Reported measurements

- ThC2: work function (measured) 3.2 eV
- CeO2 (apparent, from Richardson plot): work function (measured) 2.7 eV
- LaB6 ((100) face, read from a figure, 1073 K): work function (measured) 2.6 eV
- Fe (γ): work function (measured) 4.68 eV
- K: work function (measured) 2.21 eV
- Cs (Im-3m, bcc, 298 K): work function (measured) 1.95 eV
- W ((110) face, clean metal): work function (measured) 5.1 eV
- W ((311) face, 300 K): work function (measured) 4.55 eV
- TiSi2: work function (measured) 4 eV
- TiO2 (I41/amd, anatase): work function (measured) 5.1 eV
- Si (Fd-3m, diamond, p-type): work function (measured) 4.91 eV
- In2O3 (film, polycrystalline): work function (measured) 5 eV
- Li: work function (measured) 2.69 eV
- Zn (approximate): work function (measured) 4.27 eV
- Sn: work function (measured) 4.11 eV
- Mg (W0 in W = W0 + alpha T, extrapolated to 0 K): work function (measured) 3.6 eV